Reported measurements

CsCl0.9Br0.1 (Pm-3m, CsCl type, 298 K) was studied experimentally, and its unit cell equals a = 4.13 Å.
Na7.33Ag0.67Ge4Se10 (monoclinic) was studied experimentally, and its unit cell equals a = 8.1 Å, b = 20.16 Å, c = 14 Å.
MnFe2O4 (Fd-3m, spinel) was studied experimentally, and its unit cell equals a = 8.52 Å.
PtAs2 (Pa-3, sperrylite) was studied experimentally, and its unit cell equals a = 5.97 Å.
BC2N (hexagonal) was studied experimentally, and its unit cell equals c = 7.27 Å.
Sn24P19.3Cl0.25I7.75 (Pm-3n, type-I clathrate) was studied experimentally, and its unit cell equals a = 10.95 Å.
As measured, Ta2C (hexagonal close-packed, L'3) is found to have a unit cell of a = 3.09 Å, c = 4.93 Å.
KY3F10 (Fm-3m, KY3F10 type) was studied experimentally, and its unit cell equals a = 11.54 Å.